For Nb₄NiSi, the band gap is zero. The valence and conduction bands of Na₂Ga₂SiS₆ are separated by about 3.93 eV. LaSi₅ is a metallic conductor, and has no band gap. Cu₂SrSiS₄ is a wide-gap material. Its band gap is 3.04 eV.